Experimental results

- DyCl3: melting point (measured) 653 °C
- NH4Al(SO4)2(H2O)12 (congruent): melting point (measured) 94 °C
- Mo2C (β, hexagonal): melting point (measured) 2520 °C
- P2S5: melting point (measured) 271 °C